{"formula": "Mg2SiO4 (wadsleyite, adiabatic, 298 K)", "source": "measured", "elastic constant C55 [GPa]": 118}